Laboratory data

According to lab measurements, BaMnVF7 (high-pressure polymorph, BaMnGaF7 type) has a unit cell of a = 13.799 Å, b = 5.342 Å, c = 14.776 Å.

According to lab measurements, PdSi (MnP type) has a unit cell of a = 6.121 Å, b = 5.588 Å, c = 3.374 Å.

According to lab measurements, BaCe2Se4 (I-43d, Th3P4 type) has a unit cell of a = 9.186 Å.

In the laboratory, Na3TiF6 (cryolite type) shows a unit cell of a = 5.53 Å, b = 5.83 Å, c = 7.99 Å.